Reported measurements

composition & method & ferroelectric Curie temperature [°C] \\
\hline
PbZr0.53Ti0.47O3 (ceramic) & experiment & 413 \\